Values from experiment

## GaP0.14As0.86 (300 K)
Measured results
electron mass: 0.085 m_e

## InAs0.315Sb0.685 (polycrystal, 4.2e+16 carriers per cm³, 300 K)
Measured results
electron mass: 0.0127 m_e

## Cd2SnO4 (film, 2.8e+20 carriers per cm³, degenerate n-type, varies with carrier density)
Measured results
electron mass: 0.22 m_e

## AlSb (F-43m, zincblende, X minimum)
Measured results
electron mass: 0.39 m_e

## Pb0.8Sn0.2Te (Fm-3m, NaCl type, longitudinal, 4.2 K)
Measured results
electron mass: 0.11 m_e

## GaAs (recommended value)
Measured results
electron mass: 0.066 m_e

## GaAs (298 K)
Measured results
electron mass: 0.0636 m_e

## Pb0.98Mn0.02Te (Fm-3m, 1e+19 carriers per cm³, NaCl type, conductivity mass, n-type)
Measured results
electron mass: 0.081 m_e

## GaP (F-43m, zinc blende, longitudinal)
Measured results
electron mass: 7.25 m_e

## Si (band curvature mass, one valley, longitudinal, 298 K)
Measured results
electron mass: 0.9 m_e

## CdTe (n-type, spherical band assumed)
Measured results
electron mass: 0.11 m_e

## SiC (P63mc, 6H, n-type, N-doped 6e16 cm-3, in the basal plane, 298 K)
Measured results
electron mass: 0.35 m_e